GaAs (adiabatic, 298 K) by measurement -> bulk modulus 75 GPa
MgF2 (PbO2 type) by measurement -> bulk modulus 69 GPa